Measured properties

Experiment gives Al2SiO5 (Pnnm, andalusite, 298.15 K) a formation enthalpy of -2587.5 kJ/mol. Experiments find that UO2F2 (hexagonal, 298 K) has a formation enthalpy of -1651.4 kJ/mol. Experiment gives CaSO3(H2O)2 (298.15 K) a formation enthalpy of -1762 kJ/mol. Experiment gives In2Te5 a formation enthalpy of -191.7 kJ/mol. Experiment gives Sm2O3 (Ia-3, C-type cubic (bixbyite), 298 K) a formation enthalpy of -1830 kJ/mol. Experiments find that MnCl2(H2O)4 (monoclinic, 298 K) has a formation enthalpy of -1686 kJ/mol. Experiment gives Pr(OH)3 (298 K) a formation enthalpy of -1419 kJ/mol. Experiment gives Pb(SCN)2 a formation enthalpy of 115.06 kJ/mol. Experiment gives NiO (cubic, 298 K) a formation enthalpy of -240 kJ/mol. Experiment gives CuSO4 (orthorhombic) a formation enthalpy of -771.4 kJ/mol. Experiments find that Al2O3 (α, 298 K) has a formation enthalpy of -1675 kJ/mol. Experiment gives La2S3 (298 K) a formation enthalpy of -1284 kJ/mol.